Laboratory data

- SrBr2 (α): melting point (measured) 660 °C
- Cs0.65Pb3.65Bi11.35Se21 (monoclinic): melting point (measured) 687 °C
- NbO (fcc): melting point (measured) 1940 °C
- Tl4GeSe4 (congruent): melting point (measured) 377 °C
- NiSi2 (β, incongruent (peritectic)): melting point (measured) 993 °C
- DyCl2 (SrI2 type): melting point (measured) 721 °C
- CaF2 (Fm-3m, fluorite): melting point (measured) 1400 °C
- Yb3Al5O12: melting point (measured) 2000 °C
- Li2SiO3 (orthorhombic): melting point (measured) 1200 °C
- La2Be2O5 (Nd-doped): melting point (measured) 1360 °C
- As (under its own vapour pressure, not 1 atm): melting point (measured) 817 °C
- Li3Zr4F19 (incongruent): melting point (measured) 520 °C